Reported measurements

[measured] BeI2 (at 589 nm, orthorhombic, least principal value): refractive index = 1.952